In the laboratory, K2Mo6S6 (P63/m, powder, Tl2Mo6Se6 type, shortest of the Mo-chalcogen distances, for Mo-S) shows a bond length of 2.44 Å.
In the laboratory, LuPt2Si2 (I4/mmm, ThCr2Si2 type, for Pt-Si) shows a bond length of 2.36 Å.
According to lab measurements, Cu(OH)Cl (Pna21, β, orthorhombic, approximate mean of the two short Cu-OH bonds, for Cu-O) has a bond length of 2.02 Å.
According to lab measurements, BaTiO3 (Ti-O2 bond, for Ti-O) has a bond length of 2.003 Å.
According to lab measurements, CsF (Fm-3m, NaCl type, for Cs-F) has a bond length of 3 Å.
In the laboratory, TiN (Fm-3m, rocksalt, for Ti-N) shows a bond length of 2.123 Å.
According to lab measurements, MgNH4AsO4(H2O)6 (average, for As-O) has a bond length of 1.688 Å.
According to lab measurements, SrCO3 (Pnma, strontianite, mean of 9 distances, for Sr-O) has a bond length of 2.636 Å.
According to lab measurements, (NH4)2S2O8 (P21/c, bridging peroxide oxygen, for S-O) has a bond length of 1.64 Å.
In the laboratory, KY(WO4)2 (mean of 12 K-O, for K-O) shows a bond length of 3 Å.
In the laboratory, ICl2SbCl6 (tetragonal, terminal Cl in cation, for I-Cl) shows a bond length of 2.31 Å.
According to lab measurements, Be (P63/mmc, A3 (hcp), shorter of two near-neighbour distances, for Be-Be, 298 K) has a bond length of 2.226 Å.
In the laboratory, V2O3 (C2/c, monoclinic, shortest of six V-O distances, for V-O, 148 K) shows a bond length of 1.954 Å.
In the laboratory, Ag(NH3)2Ag(NO2)2 (ammine nitrogen, for Ag-N) shows a bond length of 2.114 Å.
In the laboratory, Cu3AsS4 (for As-S) shows a bond length of 2.18 Å.
In the laboratory, MnCl2(H2O)4 (shortest of several Mn-Cl distances, for Mn-Cl) shows a bond length of 2.475 Å.